Values from experiment

[measured] Eu8Ga16Ge30 (α, clathrate-VIII): Curie temperature = 10 K
[measured] Fe1.9Ni0.1P: Curie temperature = 328 K
[measured] Cr0.5Fe0.5Ge4 (powder, pseudo-tetragonal, beta-NiHg4-related): Curie temperature = 190 K
[measured] Fe0.87S: Curie temperature = 593 K
[measured] Zn0.3221Ni0.5925Cu0.1005Fe1.9899O4 (Fd-3m, spinel): Curie temperature = 660 K
[measured] BaFe12O19 (P63/mmc, M structure (magnetoplumbite)): Curie temperature = 723 K
[measured] Ba2MnUO6 (Fm-3m): Curie temperature = 55 K
[measured] NdFe4Sb12 (polycrystal, only 83-84% Nd site occupancy): Curie temperature = 13 K
[measured] GdCo2H4 (approximate): Curie temperature = 90 K
[measured] SrCr3.2Fe8.8O19: Curie temperature = 580 K
[measured] Fe0.646Ni0.354 (annealed): Curie temperature = 505 K
[measured] Fe0.97Cr0.03 (Im-3m, ferrite (bcc)): Curie temperature = 1042 K
[measured] Dy3Al2 (approximate): Curie temperature = 105 K
[measured] SmFeNi3B: Curie temperature = 404 K
[measured] Ni0.60Cu0.32Si0.07: Curie temperature = 14 K
[measured] Gd0.41Cu0.59 (amorphous, film, sputtered): Curie temperature = 75 K
[measured] PdPtF6 (R-3, LiSbF6 type): Curie temperature = 25 K
[measured] ErCo2Mn0.6 (Fd-3m, MgCu2 type): Curie temperature = 212 K
[measured] CePdSb (P63/mmc, CaIn2 type): Curie temperature = 17 K
[measured] CoCr0.175Ga0.825 (quenched): Curie temperature = 148 K
[measured] Mn0.6Ga0.4 (η, CuAu-type face-centered tetragonal): Curie temperature = 640 K
[measured] SrRuO3 (film, approximate, polycrystalline thin film on MgO): Curie temperature = 150 K
[measured] EuS: Curie temperature = 16.6 K
[measured] Cr3Te4 (monoclinic, NiAs-derived): Curie temperature = 329 K